Experimental results

In the laboratory, CaZrO3 (1s, C1s at 285.0 eV, for O) shows a core-level binding energy of 529.9 eV.
According to lab measurements, Mo2N (3d5/2, for Mo) has a core-level binding energy of 228.2 eV.
According to lab measurements, InI3 (red, 3d5/2, for In) has a core-level binding energy of 445.3 eV.
According to lab measurements, Nd (3p3/2, for Nd) has a core-level binding energy of 1297 eV.
In the laboratory, Pt (4f5/2, for Pt) shows a core-level binding energy of 75 eV.
In the laboratory, Pb (4f5/2, for Pb) shows a core-level binding energy of 141.7 eV.
In the laboratory, U (5p3/2, for U) shows a core-level binding energy of 192 eV.
In the laboratory, ZrC (film, 1s, ZrC component in Zr-C coating with 63 at.% C, for C, 298 K) shows a core-level binding energy of 282.43 eV.